As measured, NiAs (niccolite, 298 K) is found to have a density of 7.775 g/cm³.
Se (hexagonal, from specific gravity) was studied experimentally, and its density equals 4.79 g/cm³.
Nd2PbSe4 (α, cubic) was studied experimentally, and its density equals 7.69 g/cm³.
As measured, Na2CaMg5Si8O22(OH)2 (richterite) is found to have a density of 2.99 g/cm³.
NH3BH3 was studied experimentally, and its density equals 0.74 g/cm³.
PbCrO4 (crocoite, monoclinic) was studied experimentally, and its density equals 6 g/cm³.
Cs2UO4 (ceramic, theoretical density from X-ray lattice parameters, hot-pressed sample, 298 K) was studied experimentally, and its density equals 6.57 g/cm³.
Na12Ca12Mg11Al59Si133O384(H2O)235 (faujasite) was studied experimentally, and its density equals 1.91 g/cm³.
ZrSiO4 (zircon, natural mineral, about 2 wt% Hf) was studied experimentally, and its density equals 4.6 g/cm³.
As measured, CoSi (P213, FeSi type) is found to have a density of 6.571 g/cm³.
V4O9 (Pnma, orthorhombic) was studied experimentally, and its density equals 3.77 g/cm³.
As measured, ZnGa2Te4 is found to have a density of 5.674 g/cm³.
As measured, Cu2SiTe3 (cubic or tetragonal, X-ray density) is found to have a density of 5.69 g/cm³.
Nb3Cl8 (P-3m1, X-ray density) was studied experimentally, and its density equals 3.87 g/cm³.
CaBe4(PO4)2(OH)4(H2O)0.5 (glucine) was studied experimentally, and its density equals 2.32 g/cm³.
NiTe1.7 (powder) was studied experimentally, and its density equals 7.75 g/cm³.
Bi (rhombohedral, 298 K) was studied experimentally, and its density equals 9.81 g/cm³.
As measured, CoBr2 (hexagonal, 298 K) is found to have a density of 4.91 g/cm³.
As measured, W2B5 is found to have a density of 13.111 g/cm³.
As measured, In (face-centered tetragonal) is found to have a density of 7.31 g/cm³.
As measured, Cs2Pd3S4 (C2/m) is found to have a density of 5.07 g/cm³.
MgSeO4(H2O)6 (C2/c) was studied experimentally, and its density equals 1.928 g/cm³.
As measured, K3Ca2(SO4)3F (Pna21, Pn2_1a setting) is found to have a density of 2.61 g/cm³.
Cs2S3 was studied experimentally, and its density equals 3.47 g/cm³.